{"formula": "Mg4Al10Si2O23 (at 589 nm, middle principal value)", "source": "experimental", "refractive index": 1.719}
{"formula": "BeBaF4 (at 589 nm, greatest principal value)", "source": "experimental", "refractive index": 1.461}
{"formula": "Pb4(CO3)2SO4(OH)2 (at 589 nm, least principal value)", "source": "experimental", "refractive index": 1.87}
{"formula": "SrCr2O7(H2O)3 (at 589 nm, monoclinic, middle principal value)", "source": "experimental", "refractive index": 1.7174}